Laboratory data

By experiment, one obtains for Ca3Fe2(SiO4)3 (Ia-3d, at 589 nm, garnet (andradite), pure synthetic) a refractive index of 1.9.
By experiment, one obtains for GaSb a refractive index of 3.9.
Measurements on MnS (at 671 nm, alabandite) yield a refractive index of 2.7.
By experiment, one obtains for AgGaS2 (at 1600 nm, in the basal plane) a refractive index of 2.4.
Measurements on Be4Si2O7(OH)2 (at 589 nm, bertrandite, middle principal value) yield a refractive index of 1.6.
Measurements on NaNO3 (at 589 nm, along c) yield a refractive index of 1.3.
Measurements on BaSO4 (approximate, mean of polycrystal) yield a refractive index of 1.6.
Measurements on Ag3SbS3 (at 671 nm, pyrargyrite, Li line, in the basal plane) yield a refractive index of 3.1.
Measurements on MnS2 (at 671 nm, hauerite, lithium light) yield a refractive index of 2.7.
By experiment, one obtains for BeMn(PO4)(OH) (P21/c, at 589 nm, väyrynenite, greatest principal value) a refractive index of 1.7.
By experiment, one obtains for AgI (at 589 nm, iodyrite (α), hexagonal, along c) a refractive index of 2.2.
By experiment, one obtains for ZrSiO4 (at 589 nm, beccarite (zircon variety), biaxial variety of zircon, least principal value) a refractive index of 1.9.
By experiment, one obtains for Na2Mg(SO4)2(H2O)4 (P21/c, at 589 nm, bloedite, middle principal value) a refractive index of 1.5.
By experiment, one obtains for Al6Si2O13 (at 589 nm, mullite) a refractive index of 1.6.
By experiment, one obtains for MgO (at 5000 nm) a refractive index of 1.6.
Measurements on Fe2O3 yield a refractive index of 3.
Measurements on TiN0.8C0.2 (at 650 nm) yield a refractive index of 1.2.
Measurements on CsCaCl3 (at 589 nm) yield a refractive index of 1.6.
By experiment, one obtains for Th(SO4)2(H2O)8 (at 589 nm, greatest principal value) a refractive index of 1.6.
By experiment, one obtains for CaCO3 (at 656 nm, aragonite, middle principal value) a refractive index of 1.7.
By experiment, one obtains for KB5O8(H2O)4 (at 765 nm, along b, 298 K) a refractive index of 1.4.
By experiment, one obtains for GaP (at 400 nm) a refractive index of 4.2.
By experiment, one obtains for (PbMg0.3333Nb0.6667O3)0.67(PbTiO3)0.33 (at 633 nm, poled along <001>, in the basal plane, 298 K) a refractive index of 2.6.
Measurements on Na3KMnCl6 (at 589 nm, middle principal value) yield a refractive index of 1.6.